{"formula": "K (Im-3m, bcc)", "source": "measured", "heat of fusion [kJ/mol]": 2.4}
{"formula": "NaClO3", "source": "measured", "heat of fusion [kJ/mol]": 23}
{"formula": "SO3", "source": "measured", "heat of fusion [kJ/mol]": 7.5}
{"formula": "BaCl2", "source": "measured", "heat of fusion [kJ/mol]": 17}
{"formula": "ICN", "source": "measured", "heat of fusion [kJ/mol]": 20}
{"formula": "Na2SO4", "source": "measured", "heat of fusion [kJ/mol]": 24}
{"formula": "Fe0.95O (Fm-3m, NaCl type)", "source": "measured", "heat of fusion [kJ/mol]": 31}
{"formula": "BaBr2", "source": "measured", "heat of fusion [kJ/mol]": 31}